Laboratory data

composition & method & size of the valence band offset [meV] \\
\hline
In0.53Ga0.47As (type II quantum wells, approximate, with AlAs0.56Sb0.44, AlAs0.56Sb0.44's edge is higher) & experiment & 70 \\
ZnSe (with ZnS0.25Se0.75) & experiment & 170 \\
GaAs (film, lattice-matched, gap difference 483 meV minus measured conduction offset, with Ga0.5In0.5P, GaAs's edge is higher, 20 K) & experiment & 262 \\
HgTe (0 K term of linear temperature dependence, with CdTe, 0 K) & experiment & 570 \\
In0.53Ga0.47As (with InP) & experiment & 325 \\
GaAs (with Ga0.51In0.49P, GaAs's edge is higher, 298 K) & experiment & 388 \\